Al(OH)3 (P21/c, gibbsite, γ, 293 K) | measured | density 2420 kg/m³
Cu (electrolytic, pure, 273.15 K) | measured | density 8900 kg/m³
U (Im-3m, γ (bcc), stable above 774 C) | measured | density 18060 kg/m³
Kr (fcc) | measured | density 3000 kg/m³
C (Fd-3m, diamond, approximate) | measured | density 3500 kg/m³
Si3N4 (nominal LPCVD silicon nitride, composition may vary) | measured | density 3100 kg/m³
Au (298 K) | measured | density 19350 kg/m³
CaCO3 (powder, industrial limestone filler, purity above 99.75%) | measured | density 2700 kg/m³
Al2(WO4)3 (Pbcn) | measured | density 5080 kg/m³
Ca (100 K) | measured | density 1568 kg/m³
MnCr2O4 (Fd-3m) | measured | density 4870 kg/m³
La(OH)3 (P63/m, hexagonal) | measured | density 4453 kg/m³
Ni (at STP) | measured | density 8900 kg/m³
Be3N2 (Ia-3, α, Mn2O3 type) | measured | density 2710 kg/m³
Si (1500 K) | measured | density 2295.5 kg/m³
SiO2 (amorphous, film, PECVD TEOS glass on GaAs) | measured | density 2200 kg/m³
H2 (solid) | measured | density 89 kg/m³
Ti41.5Zr41.5Ni17 (icosahedral quasicrystal) | measured | density 6081 kg/m³
Mn (293 K) | measured | density 7350 kg/m³
Pb (approximate) | measured | density 11370 kg/m³
PbMg0.2267Nb0.4533Ti0.32O3 | measured | density 8200 kg/m³
P (yellow) | measured | density 1800 kg/m³
Na2Al2Si3O10(H2O)2 (Fdd2, natrolite) | measured | density 2230 kg/m³
YbP (Fm-3m, NaCl structure) | measured | density 7720 kg/m³